Values from experiment

formula & method & transverse speed of sound [km/s] \\
\hline
TiO2 (P42/mnm, rutile, displacement [010], along a) & experiment & 6.762 \\
CoSb3 (Im-3, skutterudite, 99.5% dense, 298 K) & experiment & 2.64 \\
Mg2SiO4 (forsterite, displacement along [001], along [010]) & experiment & 4.569 \\
Mn1.65Fe1.305Mg0.006Ca0.039Al2Si3O12 (Ia-3d, garnet, polarised in (100) plane, along [100]) & experiment & 4.74 \\
YFeO3 (298 K) & experiment & 4.1 \\
SnTe (Fm-3m, NaCl type, polarised along [001], along [110], 298 K) & experiment & 1.22 \\
Na0.47Ca0.53Al1.53Si2.47O8 (plagioclase, displacement along [001], along [100]) & experiment & 3.44 \\
Mg (hexagonal, polarised along [010], along [100], 293 K) & experiment & 3.09 \\
Si3N4 (ceramic, hot-pressed, 298 K) & experiment & 6.1 \\
Tl3VS4 (cubic, polarised along [1-10], along [110], 298 K) & experiment & 1.6 \\
Mg2SiO4 (Pnma, olivine, Hill average from single-crystal elastic constants, 298 K) & experiment & 5.034 \\
In (along [001]) & experiment & 0.95 \\
SiO2 (amorphous, fused silica) & experiment & 3.8 \\
SiO2 (β-quartz, Hill average from single-crystal constants, 1000 K) & experiment & 4.015 \\
LiCl (Fm-3m, rock salt, Hill average of measured single-crystal constants, 295 K) & experiment & 3.052 \\
KCl (Fm-3m, sylvite) & experiment & 2.18 \\
ZnSe (cubic, along [111], 300 K) & experiment & 2.19 \\
Y3Al5O12 (garnet, along [100], 298 K) & experiment & 5.0293 \\
ZnS (293 K) & experiment & 2.42 \\
W (cubic, polarised along [1-10], along [110], 298 K) & experiment & 2.81 \\
KCl (polarised along [1-10], along [110], 293 K) & experiment & 2.91 \\
NaClO3 (polarised along [1-10], along [110], 293 K) & experiment & 2.68 \\
NaBi(MoO4)2 (scheelite type, quasi-transverse mode, along [110]) & experiment & 2.081 \\
TeO2 (P41212, paratellurite, soft shear mode polarized along [1-10], along [110], 298 K) & experiment & 0.61 \\